{"formula": "GaFeO3 (approximate value, photocatalyst sample)", "source": "experimental", "band gap [eV]": 2.7}
{"formula": "KCl (Fm-3m, rock salt, mostly low-temperature values)", "source": "experimental", "band gap [eV]": 8.7}
{"formula": "Sn (Fd-3m, diamond, direct, 0 K)", "source": "experimental", "band gap [eV]": 0.0}
{"formula": "ZnGeP2", "source": "experimental", "band gap [eV]": 2.0}
{"formula": "ZnO (film, direct, critical point energy E0 (A), epitaxial film, transmission and reflection)", "source": "experimental", "band gap [eV]": 3.4}
{"formula": "La4Ge3Se4S8 (rhombohedral)", "source": "experimental", "band gap [eV]": 2.2}
{"formula": "Cd0.95Mn0.05Se (P63mc, wurtzite)", "source": "experimental", "band gap [eV]": 1.9}
{"formula": "CdTe (F-43m, sphalerite, 298 K)", "source": "experimental", "band gap [eV]": 1.4}
{"formula": "Si (cubic, 300 K)", "source": "experimental", "band gap [eV]": 1.1}
{"formula": "Se (amorphous, film)", "source": "experimental", "band gap [eV]": 2.2}
{"formula": "Bi2AlNbO7", "source": "experimental", "band gap [eV]": 2.9}
{"formula": "Rb4GeP4Se12 (orthorhombic)", "source": "experimental", "band gap [eV]": 2.0}